compound	bond length (measured) [Å]
Tl2Ba2CuO6.044 (Tl-2201, tetragonal, sample with Tc 58 K, for Ba-O)	2.733
CaSO4(H2O)2 (C2/c, gypsum, mean of eight, including water oxygens, for Ca-O)	2.458